MnFe4(PO4)3(OH)5 (frondelite) by measurement -> unit cell a = 13.81 Å, b = 16.968 Å, c = 5.182 Å
Cd3Al2(SiO4)3 (Ia-3d, garnet) by measurement -> unit cell a = 11.82 Å
AlTh(UO2)((UO2)3(PO4)2O(OH))2(OH)3(H2O)15 (althupite) by measurement -> unit cell a = 10.953 Å, b = 18.567 Å, c = 13.504 Å
Yb4O4Se3 (powder, orthorhombic) by measurement -> unit cell a = 8.15 Å, b = 12.33 Å, c = 3.73 Å
MgSiO3 (enstatite) by measurement -> unit cell a = 18.23 Å, b = 8.84 Å, c = 5.19 Å
NpBr4 (monoclinic) by measurement -> unit cell a = 10.89 Å, b = 8.74 Å, c = 7.05 Å
(PbCrO4)5(PbMoO4)3(PbSO4)10 by measurement -> unit cell a = 4.74 Å, c = 6.3 Å
FeSi2 (β) by measurement -> unit cell a = 9.863 Å, b = 7.791 Å, c = 7.833 Å
BaNbO2N (Pm-3m, perovskite) by measurement -> unit cell a = 4.128 Å
KCl (Fm-3m, rock salt) by measurement -> unit cell a = 6.29 Å
(Mn0.95Cr0.05)19Si33 (P-4n2, 298 K) by measurement -> unit cell a = 5.533 Å, c = 83.068 Å
Fe3SnC (Pm-3m, perovskite) by measurement -> unit cell a = 3.86 Å
C15CdBr2.06 (stage 2 graphite intercalation compound, c-axis identity period (layer repeat)) by measurement -> unit cell c = 13.3 Å
SmBa2Cu3O7 (nominal O7) by measurement -> unit cell b = 3.899 Å
CoSeTe (P-3m1, CdI2 type) by measurement -> unit cell a = 3.7 Å, c = 5.09 Å
Fe81Ga19 (Pm-3m, B2, water-quenched) by measurement -> unit cell a = 2.905 Å